Cs2ZnGe3S8
Bandgap: 3.32 eV

zinc metastannate (ZnSnO3)
Bandgap: 3.5 eV